Laboratory data

| compound | reflectance [%], measured |
|---|---|
| Fe2O3 (R-3c, hematite, white light, natural mineral, mean value) | 27.5 |
| Pb2.22Cu0.19Sb1.17Bi0.62S5 (Pnma, at 640 nm, jaskolskiite, R1, lower of two polarisations) | 35.5 |
| Na0.3CrS2(H2O) (at 580 nm, schöllhornite, R1, lower value of bireflectant section) | 15.5 |
| V2TiO5 (at 546 nm, berdesinskiite, lower value of bireflectance pair) | 19.6 |
| MoS2 (at 700 nm, molybdenite, R1, lower of two polarisations) | 19.7 |
| FeAsS (at 400 nm, arsenopyrite, along c) | 51.8 |
| Cu (film, at 10000 nm, fresh vacuum-evaporated surface) | 98.8 |
| Ag (film, at 800 nm, freshly evaporated mirror coating) | 98.6 |